Values from experiment

[experimental] SrTiO3 (film, oxide grown by MBE, with GaAs): size of the conduction band offset = 0.6 eV
[experimental] LaLuO3 (amorphous, film, with Si, LaLuO3's edge is higher): size of the conduction band offset = 2.1 eV